Laboratory data

formula, source, reflectance [%]
"CoAl (Pm-3m, at 720 nm, CsCl structure, polished and annealed, hemispherical collection, 298 K)", measured, 53.7
"Rh (film, at 550 nm, evaporated mirror, before heat treatment in air)", measured, 78.2
"Ni (at 700 nm, polished surface)", measured, 69
"PbCuAsS3 (at 624 nm, seligmannite, natural mineral, As partly replaced by Sb, least principal value)", measured, 29.5
"Cr (film, at 599 nm, 76 nm film evaporated on silver, 298 K)", measured, 54.4
"Ag (film, at 650 nm, freshly evaporated mirror coating, 293 K)", measured, 98
"PbMoO4 (at 450 nm, wulfenite, in the basal plane)", measured, 18.75
"MoS2 (at 540 nm, molybdenite, minimum)", measured, 21
Ti (at 650 nm), measured, 59
SiO2 (visible light), measured, 4
"Cr (film, at 2000 nm)", measured, 75.3
"Pd2Si (film, at 644 nm, 298 K)", measured, 28
"Ag (at 470 nm, native silver)", measured, 92.2
"PtAs2 (Pa-3, at 580 nm, sperrylite)", measured, 55.2
"Fe3Si (Fm-3m, at 546 nm, gupeiite)", measured, 53.5
"Cd (P63/mmc, at 518 nm, close-packed hexagonal)", measured, 72.5